For MgEr2S4, $E_g$ = 2.38 eV. Cd3Mg is metallic, so its band gap is 0 eV.